{"formula": "Si (double donor, 0/+, for thermal donor G)", "source": "measured", "defect level below the conduction band [meV]": 56.2}
{"formula": "GaP (donor, for Te)", "source": "measured", "defect level below the conduction band [meV]": 90}
{"formula": "CdS (donor, cation site, for In)", "source": "measured", "defect level below the conduction band [meV]": 34}
{"formula": "Ge (donor, ground-state ionization energy, for P)", "source": "measured", "defect level below the conduction band [meV]": 12}
{"formula": "Ge (Ag- level, for Ag)", "source": "measured", "defect level below the conduction band [meV]": 280}
{"formula": "SiC (6H, donor, k1 site, for N)", "source": "measured", "defect level below the conduction band [meV]": 138}
{"formula": "Ge (double donor, +/++ transition, helium-like configuration, approximate, for oxygen-related thermal donor)", "source": "measured", "defect level below the conduction band [meV]": 40}
{"formula": "GaP (F-43m, zincblende, donor, for Te)", "source": "measured", "defect level below the conduction band [meV]": 89.8}
{"formula": "GaAs (donor, on As site, for S)", "source": "measured", "defect level below the conduction band [meV]": 6}
{"formula": "ZnO (P63mc, wurtzite, donor, Zn site, liquid-helium temperature, for In)", "source": "measured", "defect level below the conduction band [meV]": 63.2}
{"formula": "GaN (shallow donor, tentative O assignment, for O)", "source": "measured", "defect level below the conduction band [meV]": 32.6}
{"formula": "Ge (substitutional donor, +/0, for Bi)", "source": "measured", "defect level below the conduction band [meV]": 12.8}
{"formula": "GaP (donor, P site, for S, 20 K)", "source": "measured", "defect level below the conduction band [meV]": 107}
{"formula": "SnO2 (double donor, shallower level, ND = 3.5e15 cm-3, for O vacancy)", "source": "measured", "defect level below the conduction band [meV]": 35}
{"formula": "GaP (donor, other tetrahedral interstitial site, for Li)", "source": "measured", "defect level below the conduction band [meV]": 56}
{"formula": "In0.29Al0.71As (thermal ionization energy, n-type, from heterostructure properties, for DX center)", "source": "measured", "defect level below the conduction band [meV]": 230}
{"formula": "GaP (deep donor, O on P site, for O)", "source": "measured", "defect level below the conduction band [meV]": 896}
{"formula": "GaP (donor, Li_P, for Li)", "source": "measured", "defect level below the conduction band [meV]": 91}
{"formula": "GaP (donor, interstitial with four Ga neighbours, associated with another defect, for Li)", "source": "measured", "defect level below the conduction band [meV]": 86}
{"formula": "Si (donor, thermal ionisation energy, for Te)", "source": "measured", "defect level below the conduction band [meV]": 202}
{"formula": "Al0.05Ga0.95As (film, apparent thermal emission activation energy, Se-doped MOVPE layer, for EL2)", "source": "measured", "defect level below the conduction band [meV]": 850}
{"formula": "Si (substitutional double donor, second ionization level (singly ionized centre), for S)", "source": "measured", "defect level below the conduction band [meV]": 587}
{"formula": "CdS (double donor, single ionisation (upper level), for Cd interstitial)", "source": "measured", "defect level below the conduction band [meV]": 50}
{"formula": "Ge (double donor, 0/+ transition, helium-like configuration, approximate, for oxygen-related thermal donor)", "source": "measured", "defect level below the conduction band [meV]": 16}
{"formula": "ZnO (donor, for In)", "source": "measured", "defect level below the conduction band [meV]": 63}
{"formula": "Si (donor, ground state ionisation energy, for Bi)", "source": "measured", "defect level below the conduction band [meV]": 68}
{"formula": "SiC (P63mc, 6H, donor, C site, hexagonal site, for N)", "source": "measured", "defect level below the conduction band [meV]": 83}
{"formula": "SiC (P63mc, 6H, donor, one of two deeper levels, for N)", "source": "measured", "defect level below the conduction band [meV]": 142}
{"formula": "SiC (4H, donor, hexagonal site, for N)", "source": "measured", "defect level below the conduction band [meV]": 50}
{"formula": "Ge (donor, valley-orbit split 1s(T2) state, not ground state, for As)", "source": "measured", "defect level below the conduction band [meV]": 10}
{"formula": "CdTe (donor, Cd site, for In)", "source": "measured", "defect level below the conduction band [meV]": 14}
{"formula": "Si (donor, ground-state ionization energy, for Li)", "source": "measured", "defect level below the conduction band [meV]": 33}